Reported measurements

TbB4 (P4/mbm, ThB4 type, calculated from unit cell) by measurement -> density 6.55 g/cm³
BaBrF (tetragonal) by measurement -> density 4.96 g/cm³
Al4C3 (hexagonal, 298 K) by measurement -> density 2.95 g/cm³
Cu2ZnGeS4 (orthorhombic) by measurement -> density 4.34 g/cm³
Na4P2O7(H2O)10 (monoclinic) by measurement -> density 1.82 g/cm³
SiO2 (β-quartz, high-temperature form) by measurement -> density 2.53 g/cm³
CaSO4(H2O)2 by measurement -> density 2.3 g/cm³
CsNdGeS4 (orthorhombic, X-ray density) by measurement -> density 4.039 g/cm³
PuO2 (face-centred cubic) by measurement -> density 11.46 g/cm³
Al2(UO2)(PO4)2(OH)2(H2O)8 (furongite, calculated from X-ray cell) by measurement -> density 2.85 g/cm³
Bi2PdO4 (P4/ncc, tetragonal, Bi2CuO4 type, X-ray density) by measurement -> density 8.9 g/cm³
Ba(Eu0.67W0.33)O3 (perovskite, from unit-cell volume) by measurement -> density 7.249 g/cm³
Lu3Al5O12 (Ia-3d, garnet) by measurement -> density 6.695 g/cm³
Ni9S8 (C222, godlevskite, calculated from X-ray cell) by measurement -> density 5.273 g/cm³
La4Ge3Se10S2 (rhombohedral, calculated from X-ray cell) by measurement -> density 5.53 g/cm³
Pb3O4 (minium) by measurement -> density 8.92 g/cm³
NH4H2PO4 (biphosphammite) by measurement -> density 1.8 g/cm³
SrF2 (Fm-3m, fluorite) by measurement -> density 4.24 g/cm³
ZnS (sphalerite) by measurement -> density 4.02 g/cm³
La2O2SO4 (orthorhombic) by measurement -> density 5.58 g/cm³
BeAl2O4 (Pnma, chrysoberyl, natural mineral, spread 0.10) by measurement -> density 3.75 g/cm³
GaP (polycrystal, bulk density) by measurement -> density 4.125 g/cm³
Pd0.7Rh0.3Te2 (P-3m1, polycrystal, CdI2 type) by measurement -> density 8.31 g/cm³
LiAlSiO4 (eucryptite, specific gravity, natural mineral) by measurement -> density 2.66 g/cm³